Experimental results

Fe2TiO5 (pseudobrookite) | lab-measured | unit cell a = 9.796 Å, b = 9.98 Å, c = 3.73 Å
NiMgSb (C1) | lab-measured | unit cell a = 6.04 Å
TaSe2 (2s) | lab-measured | unit cell a = 3.437 Å, c = 12.72 Å
BaTiO3 (cubic perovskite, above 120 C) | lab-measured | unit cell a = 4.01 Å
Nb0.77Hf0.23 (cubic, quenched from 1000 C) | lab-measured | unit cell a = 3.34 Å
UFe2Al10 (YbFe2Al10 type) | lab-measured | unit cell a = 8.915 Å, b = 10.199 Å, c = 9.011 Å
Sr9In(PO4)7 (monoclinic, low-temperature modification) | lab-measured | unit cell a = 14.546 Å, b = 10.663 Å, c = 18.372 Å
KAl2(PO4)2(OH)(H2O)2 (tinsleyite, monoclinic) | lab-measured | unit cell a = 9.602 Å, b = 9.532 Å, c = 9.543 Å
GdNi1.85Fe0.15H3.8 (Fd-3m, powder, MgCu2 type) | lab-measured | unit cell a = 7.674 Å
ZrO2 (P42/nmc, film, tetragonal, first tetragonal phase in plasma-sprayed ZrO2-Y2O3 coating, may contain Y) | lab-measured | unit cell a = 3.629 Å, c = 5.197 Å
YAl (orthorhombic) | lab-measured | unit cell a = 3.892 Å, b = 11.545 Å, c = 4.394 Å
Sm0.85Y0.15S (approximate value, collapsed metallic phase at the composition-driven transition (x about 0.15), 298 K) | lab-measured | unit cell a = 5.69 Å
W2C (P-3m1, β″, ε-Fe2N type) | lab-measured | unit cell a = 5.184 Å, c = 4.721 Å
Ag8SiS6 (α'', cubic low-temperature phase, 298 K) | lab-measured | unit cell a = 21 Å
TeCl4 (293 K) | lab-measured | unit cell a = 17.076 Å, b = 10.404 Å, c = 15.252 Å
FeAl2(PO4)2(OH)3(H2O)5 (ferrivauxite) | lab-measured | unit cell a = 9.198 Å, b = 11.607 Å, c = 6.112 Å
Na2In2(PO3(OH))4(H2O) (triclinic) | lab-measured | unit cell a = 9.301 Å, b = 9.498 Å, c = 9.268 Å
Gd2(OH)4SO4(H2O)2 (powder) | lab-measured | unit cell a = 16.636 Å, b = 3.731 Å, c = 6.253 Å
Cu5GdS4 (hexagonal) | lab-measured | unit cell a = 11.7 Å, c = 6.5 Å
AgTi (tP4) | lab-measured | unit cell a = 4.11 Å
Cu8GeSe6 (hexagonal, 298 K) | lab-measured | unit cell a = 12.66 Å, c = 11.77 Å
WO3 (orthorhombic, polymorph stable at 623-1013 K) | lab-measured | unit cell a = 7.384 Å, b = 7.512 Å, c = 3.846 Å
Ce0.33TaO3 (orthorhombic perovskite) | lab-measured | unit cell a = 3.9 Å, b = 3.91 Å, c = 7.86 Å
BaBi2Ta2O9 (I4/mmm, powder, layered perovskite) | lab-measured | unit cell a = 3.954 Å, c = 25.487 Å